Q: What Curie temperature has been measured for Li0.5Fe2.5O4 (spinel)?
A: 943 K.